Si (donor, substitutional, ground state 1s(A1), for P) | lab-measured | defect level below the conduction band 46 meV
SiC (P63mc, 4H, donor, hexagonal site, for N, 298 K) | lab-measured | defect level below the conduction band 61 meV